composition, source, static permittivity
"NiNb2O6 (5 to 500 kHz, along b, 298 K)", lab-measured, 23.8
"SiC (6H, at 1-100 kHz, 20 K)", lab-measured, 10.2
"TiO2 (ceramic, at 1 MHz)", lab-measured, 90
"KSr2Nb5O15 (tetragonal tungsten bronze, polydomain, at 15 kHz, along c, 295 K)", lab-measured, 900
"Ni0.374Zn0.626Fe1.872Al0.128O4 (Fd-3m, ceramic, spinel, at 1 GHz, 4.3% porosity)", lab-measured, 11
"Pb0.85Ca0.11Sr0.04Ti0.96Fe0.04O3 (ceramic, poled at 6 kV/mm, constant stress, along poling axis, along c)", lab-measured, 165
"Hf0.248Zr0.752TiO4 (ceramic, low-temperature form, at 7.94 MHz, 98% dense)", lab-measured, 41.5
"BaSO4 (barite, static (infinite wavelength), along c)", lab-measured, 7.7
"AsI3 (R-3, D0_5, trigonal, at 375 MHz)", lab-measured, 5.4
"Al2SiO5 (P-1, kyanite, at 1 MHz)", lab-measured, 7.8
"SrWO4 (ceramic, scheelite, microwave frequency)", lab-measured, 8.1
"Al2O3 (ceramic, approximate, 99.5% alumina, microwave substrate)", lab-measured, 10